Experimental results

As measured, Eu is found to have a heat capacity of 25.8 J/(mol K).
ZrSiO4 (300 K) was studied experimentally, and its heat capacity equals 99.12 J/(mol K).
C (Fd-3m, film, diamond, CVD polycrystalline, typical value, 298 K) was studied experimentally, and its heat capacity equals 6.61 J/(mol K).
As measured, Ni (mean over temperature range, 293 to 373 K) is found to have a heat capacity of 27 J/(mol K).